{"formula": "BiF3", "source": "measured", "cohesive energy [eV per atom]": 3.5}
{"formula": "Nb (heat of sublimation at 298 K, 298 K)", "source": "measured", "cohesive energy [eV per atom]": 7.6}
{"formula": "MgAl2O4", "source": "measured", "cohesive energy [eV per atom]": 6.1}
{"formula": "Sc", "source": "measured", "cohesive energy [eV per atom]": 4}
{"formula": "Th (heat of atomization)", "source": "measured", "cohesive energy [eV per atom]": 6}
{"formula": "Np", "source": "measured", "cohesive energy [eV per atom]": 4.5}
{"formula": "Co (hcp, heat of sublimation)", "source": "measured", "cohesive energy [eV per atom]": 4.4}
{"formula": "Zr (hexagonal)", "source": "measured", "cohesive energy [eV per atom]": 6.2}
{"formula": "La", "source": "measured", "cohesive energy [eV per atom]": 4.5}
{"formula": "V2O4 (monoclinic, 0 K)", "source": "measured", "cohesive energy [eV per atom]": 5.9}
{"formula": "Dy (0 K)", "source": "measured", "cohesive energy [eV per atom]": 3.1}
{"formula": "V4O7 (triclinic, 0 K)", "source": "measured", "cohesive energy [eV per atom]": 6.1}
{"formula": "Ni (sublimation energy)", "source": "measured", "cohesive energy [eV per atom]": 4.5}
{"formula": "LaI3", "source": "measured", "cohesive energy [eV per atom]": 3.7}
{"formula": "GaAs (enthalpy of atomisation)", "source": "measured", "cohesive energy [eV per atom]": 3.2}
{"formula": "Cd (enthalpy of sublimation to monatomic gas at 298 K, 298 K)", "source": "measured", "cohesive energy [eV per atom]": 1.2}